Measured properties

[lab-measured] N2H5NO3 (solid, 298 K): formation enthalpy = -60.13 kcal/mol
[lab-measured] SiC (hexagonal): formation enthalpy = -15.8 kcal/mol
[lab-measured] Fe0.95O (wustite, 298 K): formation enthalpy = -63.7 kcal/mol
[lab-measured] MgSO4(H2O) (298 K): formation enthalpy = -380.4 kcal/mol
[lab-measured] CaSeO4 (298 K): formation enthalpy = -265.25 kcal/mol
[lab-measured] P3N5 (298 K): formation enthalpy = -71.4 kcal/mol
[lab-measured] Mg(OH)2: formation enthalpy = -217.8 kcal/mol
[lab-measured] BeF2 (α (hexagonal, α-quartz type), 298 K): formation enthalpy = -245.4 kcal/mol